compound & method & Young's modulus [GPa] \\
\hline
Al2O3 (ceramic) & experiment & 375.6 \\